Some typical values of the band gap are 0 eV for AgMo₆Se₈, 0.15 eV for K0.3MoO3, 0 eV for Mo₆Te₆I₂ and 0 eV for GdMo₆S₈.